Experimental results

As measured, InP (at 1208 nm) is found to have a refractive index of 3.2.
As measured, ZrO2 (film, optical coating material) is found to have a refractive index of 2.1.
As measured, NH4Y(SO4)2(H2O)4 (n_y of biaxial crystal) is found to have a refractive index of 1.5.
As measured, Na2HPO4(H2O)12 (Cc, at 589 nm, monoclinic, greatest principal value) is found to have a refractive index of 1.4.